Laboratory data

In the laboratory, Fe5Ge3 shows a Curie temperature of 485 K.

According to lab measurements, WMn2B4 has a Curie temperature of 560 K.

In the laboratory, NiZrF6(H2O)6 shows a Curie temperature of 0.16 K.

In the laboratory, Rh2MnGa (B2, approximate) shows a Curie temperature of 80 K.